Reported measurements

formula & method & heat capacity [J/(mol K)] \\
\hline
Os (hexagonal close packed, 298 K) & experiment & 24.7 \\
Y (mean over 0-100 C, 273 to 373 K) & experiment & 25.8 \\
SiO2 (quartz, mean over 0-100 C, 273 to 373 K) & experiment & 48 \\
C (graphite, mean over range, 273 to 373 K) & experiment & 10.1 \\
Tl2O (298.15 K) & experiment & 78.9 \\
NaI (298 K) & experiment & 52.47 \\
Ba (bcc) & experiment & 26.1 \\
Ag3Al (288 to 373 K) & experiment & 102 \\